Task: give the experimental result for Mo (ideal, residual resistivity subtracted, 80 K).
Answer: resistivity 0.515 μΩ cm

Task: give the experimental result for Cd (P63/mmc, polycrystal, hcp, 295 K).
Answer: resistivity 7.4 μΩ cm